Reported measurements

## Hg3O2SO4 (trigonal, calculated from X-ray cell)
Measured results
density: 8.52 g/cm³

## YB4 (tetragonal)
Measured results
density: 4.36 g/cm³

## CaMgSi2O6 (diopside, natural crystal, about 6% Fe)
Measured results
density: 3.266 g/cm³

## Sm2O2SO4 (directly measured, not X-ray density)
Measured results
density: 6.5 g/cm³

## TiO (cubic)
Measured results
density: 4.95 g/cm³

## Rb2Ag2GeS4 (monoclinic, calculated from X-ray cell)
Measured results
density: 4.159 g/cm³

## Cu3(CO3)2(OH)2 (azurite, typical value for natural mineral)
Measured results
density: 3.77 g/cm³

## BaCO3 (Pnma, witherite)
Measured results
density: 4.28 g/cm³